Laboratory data

composition, source, thermal conductivity [W/(cm K)]
C (diamond), lab-measured, 21.3